Laboratory data

Experiments find that VSi2 (hexagonal) has a unit cell of a = 4.573 Å.
Experiment gives BaTiO3 (tetragonal, 293 K) a unit cell of a = 3.986 Å, c = 4.026 Å.
Experiments find that AgI (P63mc, wurtzite, 298 K) has a unit cell of a = 4.599 Å, c = 7.524 Å.
Experiment gives Pr a unit cell of a = 3.669 Å.
Experiment gives SrThF6 (LaF3 type, prepared from aqueous solution) a unit cell of a = 7.15 Å, c = 7.313 Å.
Experiments find that MoS2 (P63/mmc, 2H) has a unit cell of a = 3.159 Å, c = 12.307 Å.
Experiments find that GdMg5.05 (F-43m) has a unit cell of a = 22.344 Å.
Experiment gives NaMgF3 (orthorhombic perovskite (neighborite)) a unit cell of a = 5.36 Å, b = 7.67 Å, c = 5.5 Å.
Experiment gives AuTeI a unit cell of a = 7.313 Å, b = 7.624 Å, c = 7.255 Å.
Experiments find that Ni0.592P0.009Sn0.399 (P63/mmc, Ni3Sn2 HT, InNi2 type, composition from microprobe) has a unit cell of a = 4.076 Å, c = 5.163 Å.
Experiments find that NiO (pseudocubic chemical cell) has a unit cell of a = 4.177 Å.
Experiment gives Ba2NiOsO6 (P63/mmc, hexagonal BaTiO3 type) a unit cell of a = 5.75 Å, c = 14.1 Å.
Experiments find that NiFe1.55Al0.45O4 (annealed) has a unit cell of a = 8.277 Å.
Experiments find that ErAu2 (I4/mmm, MoSi2 type) has a unit cell of a = 3.662 Å, c = 8.92 Å.
Experiments find that CdAl2Te4 (I-4, defect chalcopyrite, structure assignment uncertain, 298 K) has a unit cell of a = 6.011 Å, c = 12.21 Å.
Experiment gives Mg12Nd (β, body-centred tetragonal, equilibrium precipitate in Mg-Nd alloy) a unit cell of a = 10.3 Å, c = 5.93 Å.
Experiment gives Cu2ZnSiSe4 (orthorhombic) a unit cell of a = 7.823 Å.
Experiments find that PrCoO3 (Pm-3m, perovskite) has a unit cell of a = 3.76 Å.
Experiment gives BaVS3 (orthorhombic, low-temperature phase, at or below 100 K) a unit cell of a = 6.76 Å, b = 11.49 Å, c = 5.6 Å.
Experiment gives Fe (Fm-3m, fcc, 1273 K) a unit cell of a = 3.65 Å.
Experiment gives Ag2BaGeS4 (tetragonal) a unit cell of a = 6.828 Å.
Experiments find that Na2Cr2O7(H2O)2 (monoclinic) has a unit cell of a = 12.74 Å, b = 10.778 Å, c = 6.132 Å.
Experiments find that EuHg3 (P63/mmc, Ni3Sn type) has a unit cell of a = 6.794 Å, c = 5.074 Å.
Experiment gives Ca2MgAl2(SiO4)(Si2O7)(OH)2(H2O) (pumpellyite) a unit cell of a = 8.83 Å, b = 5.9 Å, c = 19.17 Å.
Experiments find that NH4ZnF3 (powder) has a unit cell of a = 4.12 Å.
Experiments find that LaO0.5F0.5BiSe2 (P4/nmm, powder, 298 K) has a unit cell of a = 4.161 Å, c = 14.38 Å.
Experiments find that (La0.18Sm0.20Dy0.18Er0.18Y0.26)2O3 (polycrystal, B-type monoclinic, 2248 K) has a unit cell of a = 14.367 Å, b = 3.674 Å, c = 8.965 Å.
Experiments find that Ru(NH3)5N2Cl2 (cubic) has a unit cell of a = 10.141 Å.
Experiment gives Ca3Cu2O4Cl2 (I4/mmm, powder) a unit cell of c = 21.349 Å.
Experiment gives Na2Ga2GeSSe5 (orthorhombic) a unit cell of a = 12.987 Å, b = 23.653 Å, c = 7.519 Å.
Experiment gives Sr(NH2)2 (monoclinic) a unit cell of a = 7.695 Å, b = 7.684 Å, c = 6.632 Å.
Experiment gives Fe4N (Pm-3m, E2_1 cubic) a unit cell of a = 3.795 Å.